## MoAl7 (monoclinic)
Experimental results
monoclinic angle β: 95 °

## K(H3O)(UO2)(SiO4) (boltwoodite, twinned crystal)
Experimental results
monoclinic angle β: 105.75 °

## Sr3UO6 (monoclinic)
Experimental results
monoclinic angle β: 90.192 °

## Y3Ni19B10 (298 K)
Experimental results
monoclinic angle β: 91.18 °

## EuIn4
Experimental results
monoclinic angle β: 114.56 °

## KLaSiS4 (monoclinic)
Experimental results
monoclinic angle β: 107.2 °

## KErP4O12 (β)
Experimental results
monoclinic angle β: 112.71 °

## CaTh(PO4)2 (brabantite, natural mineral)
Experimental results
monoclinic angle β: 103 °

## Pr2O2SO4 (powder)
Experimental results
monoclinic angle β: 107.11 °

## RbHoP2O7 (NaFeP2O7 (I) type)
Experimental results
monoclinic angle β: 105.25 °

## Pb9As13S28 (liveingite, monoclinic)
Experimental results
monoclinic angle β: 90 °

## K4Cu4OCl10 (ponomarevite)
Experimental results
monoclinic angle β: 104.9 °